Values from experiment

According to lab measurements, In0.7Ga0.3As0.65P0.35 (LPE layer lattice-matched on InP) has a band gap of 0.95 eV.
In the laboratory, ZnSe shows a band gap of 2.72 eV.
In the laboratory, As2Te3 shows a band gap of 1.1 eV.
In the laboratory, TiO2 (anatase) shows a band gap of 3.2 eV.
In the laboratory, GaAs0.6P0.4 (direct, 298 K) shows a band gap of 1.94 eV.
In the laboratory, ZnO (direct, extrapolated to 0 K, 0 K) shows a band gap of 3.44 eV.
According to lab measurements, AlP has a band gap of 2.51 eV.
According to lab measurements, CuCl (F-43m, sphalerite, direct, 298 K) has a band gap of 3.4 eV.
According to lab measurements, InN (F-43m, zincblende) has a band gap of 0.6 eV.
According to lab measurements, SiC (P63mc, 2H (wurtzite), indirect, excitonic gap (exciton binding energy not added), optical absorption, 4.2 K) has a band gap of 3.33 eV.
In the laboratory, GaN (P63mc, wurtzite, 298 K) shows a band gap of 3.45 eV.
According to lab measurements, Bi2W2O9 (tetragonal) has a band gap of 2.81 eV.
In the laboratory, ZnGaTe2 (tetragonal) shows a band gap of 1.2 eV.
According to lab measurements, EuSe (Fm-3m, NaCl structure, 4f7 to 4f6(5d6s) gap) has a band gap of 1.8 eV.
According to lab measurements, Ti0.7V0.3O2 has a band gap of 1.99 eV.
According to lab measurements, Zn3As2 (tetragonal, 0 K) has a band gap of 1.0 eV.
According to lab measurements, Al2O3 (film, ALD film, REELS onset) has a band gap of 6.77 eV.
According to lab measurements, SiC (polytype with 50% hexagonality) has a band gap of 3.1 eV.
In the laboratory, In0.09Ga0.91N (film, n-type, Si-doped, photoluminescence peak, 298 K) shows a band gap of 3.0 eV.
According to lab measurements, GaS (approximate) has a band gap of 2.4 eV.
In the laboratory, SiC (P63mc, 4H, 4 K) shows a band gap of 3.27 eV.
According to lab measurements, BN (hexagonal, direct) has a band gap of 5.95 eV.
According to lab measurements, Xe (solid, at normal density) has a band gap of 9.3 eV.
According to lab measurements, CuIn(Se0.45S0.55)2 (film, solar cell absorber layer) has a band gap of 1.27 eV.